Measured properties

composition	density (measured) [g/cm³]
Na2SiO3(H2O)6	1.807
K2Ca2Mg(SO4)4(H2O)2 (polyhalite, specific gravity of mineral)	2.78
CuP2 (P21/c)	4.2
CaSO4(H2O)2 (gypsum, from specific gravity of mineral)	2.32
Si3N4 (P31c, powder, α, X-ray density)	3.19
UPb (I41/amd, powder, tetragonal, related to α-ThSi2, X-ray density)	13.27
CuS (hexagonal)	4.64
MgF2 (sellaite)	3.177
CaSO4 (Cmcm, anhydrite)	2.96
V (293 K)	6.1
Mg(OH)2 (P-3m1, brucite, given as specific gravity)	2.4
Ta2O5 (β (orthorhombic), 296 K)	8.18
AlN (ceramic, purity above 97%)	3.3
CsN3 (approximate)	3.5
CaCO3 (vaterite, 298 K)	2.653
MnS (γ, red, hexagonal)	3.26